Al2O3 (R-3c, ceramic, α, 99.9% pure, 3.96 g/cm3, at 10 GHz, 298 K) | measured | static permittivity 9.8
Pb0.86La0.14(Zr0.65Ti0.35)0.965O3 (ceramic, at 10 kHz, 298 K) | measured | static permittivity 1450
Si3N4 (ceramic, commercial sintered ceramic (IRBAS)) | measured | static permittivity 7.6
Al2O3 (60 Hz to 1 MHz, alumina of specific gravity 3.1-3.9, 293 K) | measured | static permittivity 8.5
LaCl3 (hexagonal, in the basal plane, 82 K) | measured | static permittivity 8.02
InAs (F-43m, zincblende, 300 K) | measured | static permittivity 14.6
Sm(Zn0.5Ti0.5)O3 (ceramic, at 8 GHz) | measured | static permittivity 31
CaCO3 (calcite, static (infinite wavelength), along c) | measured | static permittivity 8.29